{"formula": "BaTiO3 (at 632.8 nm, tetragonal, melt-grown, in the basal plane, 298 K)", "source": "experimental", "refractive index": 2.4164}
{"formula": "Ca2(UO2)(CO3)3(H2O)11 (Pba2, at 589 nm, liebigite, least principal value)", "source": "experimental", "refractive index": 1.497}
{"formula": "Mn(OH)2 (P-3m1, at 589 nm, pyrochroite, along c)", "source": "experimental", "refractive index": 1.729}
{"formula": "Sc2O3", "source": "experimental", "refractive index": 1.91}